Laboratory data

composition	unit cell (experimental)
Bi0.7Yb1.3WO6	a = 8.11 Å, b = 3.7 Å, c = 15.84 Å
Ca10(PO4)6(OH)2 (P63/m, hydroxyapatite)	a = 9.42 Å, c = 6.88 Å
KFeSi3O8 (Fe-microcline, triclinic)	a = 8.68 Å, b = 13.1 Å, c = 7.34 Å
PbNb2S5 (orthorhombic)	a = 23.28 Å
Li2GeO3	a = 9.63 Å, b = 5.48 Å, c = 4.84 Å
SmS (Fm-3m, rocksalt, semiconducting (black) phase)	a = 5.97 Å
Ni2MnSn (Fm-3m, L21, 298 K)	a = 6.05 Å
LiMgN (cubic fluorite-like)	a = 4.97 Å
Cu2(PO4)(OH) (libethenite)	a = 8.1 Å, b = 8.45 Å, c = 5.91 Å
Zn(OH)2 (P-3m1, powder, CdI2 type (C6), high-pressure form, synthesised above 120 kbar at 400 C)	a = 3.19 Å, c = 4.71 Å
SrFe12O19 (M-ferrite, 298 K)	a = 5.89 Å, c = 23.04 Å
DyCo12B6 (R-3m, SrNi12B6 type, 298 K)	a = 9.44 Å
CaGe	a = 4 Å, b = 4.58 Å, c = 10.84 Å
Fe2TiO5 (pseudobrookite)	a = 9.77 Å, b = 9.95 Å, c = 3.72 Å
FeSi	a = 4.48 Å
NaNiF3 (orthorhombic)	a = 5.36 Å, b = 5.53 Å, c = 7.71 Å
Li (P63/mmc, α (hcp, Mg type), phase stable below 72 K)	a = 3.11 Å
GdFeAsO (tetragonal ZrCuSiAs type)	a = 3.92 Å, c = 8.47 Å
ZnCr2O4 (Fd-3m, zincochromite, spinel type)	a = 8.35 Å
NaCa2.5(AlO2)6(SiO2)10(H2O)14 (garronite, tetragonal)	a = 10 Å
Li2PdF6 (Na2SnF6 type)	a = 10.09 Å, b = 4.64 Å, c = 4.63 Å
PtTe2 (hexagonal)	a = 4.02 Å, c = 5.21 Å
Ca5(PO4)3OH (hydroxylapatite)	a = 9.42 Å, c = 6.87 Å
K3Fe(CN)6	a = 8.4 Å, b = 10.44 Å, c = 7.04 Å
NaZn(OH)3 (tetragonal)	a = 10.86 Å, c = 5.35 Å
Y4Co4Ga (Y4Co4Ga type, monoclinic, gamma = 109.15 deg)	a = 10.23 Å, b = 8.81 Å, c = 4.12 Å
NbSi2 (hexagonal)	a = 4.78 Å, c = 6.56 Å
MnGa2O4 (Fd-3m, spinel, slightly oxidised sample, light yellow-brown)	a = 8.46 Å
LaSi2 (I41/amd, ThSi2 type, along c)	c = 13.75 Å
Na6Si3S8O (monoclinic)	a = 6.8 Å, b = 14.34 Å, c = 16.21 Å
Ca3N2 (orthorhombic)	a = 17.82 Å, b = 11.56 Å, c = 3.58 Å
RbCa2NaNb4O13 (P4/mmm)	a = 3.87 Å, c = 18.89 Å